Reported measurements

## FeTi (Pm-3m, CsCl structure, relative to metallic iron at 295 K, for Fe, 78 K)
Experimental results
isomer shift: -0.02 mm/s

## Mg5.5Al2.48Fe3.96(Si5.33Al2.66)O20(OH)16 (powder, chlorite (ripidolite), relative to alpha-Fe; Fe2+ main doublet, 86.8% area, for Fe, 298 K)
Experimental results
isomer shift: 1.133 mm/s

## Pt0.03Co0.97 (relative to 195Au/Pt source, for Pt)
Experimental results
isomer shift: -1.96 mm/s

## CsI (127I, relative to ZnTe, for I)
Experimental results
isomer shift: 0.12 mm/s

## Li7Sn3 (relative to BaSnO3, 2e site, for Sn, 298 K)
Experimental results
isomer shift: 2.19 mm/s

## EuFe4P12 (Im-3, filled skutterudite, relative to Fe, for Fe, 77 K)
Experimental results
isomer shift: 0.16 mm/s

## FeCO3 (siderite, relative to alpha-iron; mineral in R-coal sample, for Fe, 298 K)
Experimental results
isomer shift: 1.24 mm/s

## FeSO4 (relative to Fe metal, for Fe)
Experimental results
isomer shift: 1.42 mm/s

## Eu (153Eu 97-keV transition, relative to Eu2O3, for Eu, 20 K)
Experimental results
isomer shift: 11 mm/s

## Rb2SbCl6 (Sb(V) site, relative to 121Sb in SnO2, for Sb, 80 K)
Experimental results
isomer shift: -2.4 mm/s

## Sn4(OH)6Cl2 (relative to alpha-Sn, for Sn)
Experimental results
isomer shift: 0.81 mm/s

## CaFeO3 (perovskite, relative to Fe foil, high-spin Fe3+ site, for Fe, 4.2 K)
Experimental results
isomer shift: 0.34 mm/s